Laboratory data

Measurements on Ca2SiO4 (Pnma, powder, γ (calico-olivine)) yield a density of 3 g/cm³.
Measurements on ZnEuGeS4 (orthorhombic, from X-ray cell) yield a density of 4.3 g/cm³.
Measurements on Cu3(AsO4)2 (monoclinic) yield a density of 5.2 g/cm³.
By experiment, one obtains for Be3Al2Si6O18 (beryl, aquamarine variety, average, from specific gravity) a density of 2.7 g/cm³.
By experiment, one obtains for TeO3 (R-3c) a density of 6.2 g/cm³.
Measurements on (NH4)2SO4 (mascagnite, specific gravity of mineral) yield a density of 1.8 g/cm³.
Measurements on KI (Fm-3m, NaCl type) yield a density of 3.1 g/cm³.
By experiment, one obtains for Ca(Y0.5Ta0.5)O3 (perovskite-type) a density of 5.7 g/cm³.
Measurements on BeMg3Al8O16 (taaffeite, natural gem, Burma, specific gravity) yield a density of 3.6 g/cm³.
Measurements on P (red II, poorly crystalline) yield a density of 2.3 g/cm³.
By experiment, one obtains for Lu2Hf2O7 (Fm-3m, disordered fluorite, approximate value) a density of 9.4 g/cm³.
By experiment, one obtains for Ca4MgB12As2O28(H2O)18 (P21/c, teruggite, X-ray density from cell) a density of 2.1 g/cm³.
By experiment, one obtains for As2S3 (orpiment, specific gravity) a density of 3.5 g/cm³.
Measurements on La2S3 (β) yield a density of 4.9 g/cm³.
Measurements on CaSO4 (anhydrite) yield a density of 2.9 g/cm³.
Measurements on ZnBr2 (rhombic, 277 K) yield a density of 4.2 g/cm³.
By experiment, one obtains for TiC (cubic) a density of 4.9 g/cm³.
By experiment, one obtains for Nd (P63/mmc, hcp, 298 K) a density of 7 g/cm³.
Measurements on Ba3ZnNb2O9 (ceramic, cubic perovskite) yield a density of 6.5 g/cm³.
By experiment, one obtains for ZrSiO4 (I41/amd, zircon, natural placer mineral) a density of 4.7 g/cm³.
Measurements on Y2O3 (Nd-doped, 2.7e20 Nd per cm3, 296 K) yield a density of 5.1 g/cm³.
By experiment, one obtains for CdAl2Te4 (direct experimental density, not x-ray) a density of 5.1 g/cm³.
By experiment, one obtains for BaAl2Si6O16(H2O)5 (P21/m, Ba analog of brewsterite, from X-ray cell) a density of 2.5 g/cm³.
By experiment, one obtains for Mg3Al2Si3O12 (pyrope, garnet, 296 K) a density of 3.6 g/cm³.